[measured] GdI3: melting point = 926 °C
[measured] KAlSi3O8 (potassium feldspar, incongruent): melting point = 1150 °C
[measured] PtGe (congruent): melting point = 1075 °C
[measured] CaF2 (cubic): melting point = 1425 °C
[measured] W2B (congruent): melting point = 2780 °C
[measured] W2Hf: melting point = 2450 °C
[measured] Th2S3 (Pnma): melting point = 1957 °C
[measured] BeO (β): melting point = 2447 °C
[measured] K2FeCl4: melting point = 367 °C
[measured] Lu: melting point = 1650 °C
[measured] AlBr3: melting point = 97.1 °C
[measured] BeO: melting point = 2549 °C
[measured] Mg (P63/mmc, hcp): melting point = 650 °C
[measured] BBr3 (hexagonal): melting point = -46 °C
[measured] NiAs: melting point = 970 °C
[measured] KTaO3: melting point = 1370 °C
[measured] PCl5 (triple point, at saturation pressure): melting point = 160 °C
[measured] CaFeSiO4 (iron monticellite (olivine series), incongruent): melting point = 1208 °C
[measured] P (red phosphorus): melting point = 590 °C
[measured] Ni3Sn2 (P63/mmc, HT, InNi2 type, congruent): melting point = 1280 °C
[measured] Zn(NO3)2(H2O)2: melting point = 55.4 °C
[measured] Pd (99.5% purity): melting point = 1554 °C
[measured] Pd5B2 (congruent): melting point = 1077 °C
[measured] AmF3 (P-3c1, LaF3 type): melting point = 1393 °C